Values from experiment

composition	refractive index (experimental)
LiYF4 (at 1319 nm, along c)	1.5
ZnS (mid-visible, 500-550 nm, bulk)	2.3